Reported measurements

formula, source, elastic constant C11 [GPa]
KH2PO4 (tetragonal), experimental, 74
"PbTe (Fm-3m, rock salt, 300 K)", experimental, 104